In the laboratory, SiO2 (α-quartz, 300 K) shows a heat capacity of 11 cal/(mol K). According to lab measurements, La2S3 (298 K) has a heat capacity of 29 cal/(mol K). In the laboratory, Sb2O3 (orthorhombic, 298 K) shows a heat capacity of 24 cal/(mol K). In the laboratory, Na2MoO4 (SOL-A, 298 K) shows a heat capacity of 36 cal/(mol K). According to lab measurements, Ba(ClO3)2(H2O)1 (constant value given for the range, 289 to 320 K) has a heat capacity of 51 cal/(mol K). In the laboratory, Ag (average over range, 273 to 303 K) shows a heat capacity of 6 cal/(mol K). According to lab measurements, Tl2O3 (298.15 K) has a heat capacity of 22 cal/(mol K). According to lab measurements, Sc(NH4)3F6 (mean over the temperature range, 273 to 289 K) has a heat capacity of 90 cal/(mol K). In the laboratory, Fe (tabulated as Cv, said usable as Cp, 300 K) shows a heat capacity of 5.9 cal/(mol K). According to lab measurements, NiSO4(H2O)6 (α, tetragonal, 298 K) has a heat capacity of 78 cal/(mol K). In the laboratory, AlP (298 K) shows a heat capacity of 10 cal/(mol K). According to lab measurements, SiO2 (quartz (low-temperature form), 298 K) has a heat capacity of 11 cal/(mol K). According to lab measurements, Nd2Se3 (298 K) has a heat capacity of 31 cal/(mol K). In the laboratory, DyCl3 (298 K) shows a heat capacity of 24 cal/(mol K). In the laboratory, As (α, gray, metallic, 298 K) shows a heat capacity of 5.9 cal/(mol K). According to lab measurements, Na2SO4(H2O)10 (298 K) has a heat capacity of 137 cal/(mol K). According to lab measurements, Mn3N2 (293 K) has a heat capacity of 29 cal/(mol K). In the laboratory, CaTiSiO5 (sphene, 298 K) shows a heat capacity of 33 cal/(mol K). According to lab measurements, Pu (293 K) has a heat capacity of 7.7 cal/(mol K). According to lab measurements, K2Zn(SO4)2(H2O)6 (293 to 317 K) has a heat capacity of 120 cal/(mol K). In the laboratory, NiSe1.05 (298 K) shows a heat capacity of 13 cal/(mol K). In the laboratory, Yb (fcc, 298 K) shows a heat capacity of 6.4 cal/(mol K). According to lab measurements, LiAlH4 (298 K) has a heat capacity of 21 cal/(mol K). In the laboratory, KBr (298 K) shows a heat capacity of 12 cal/(mol K).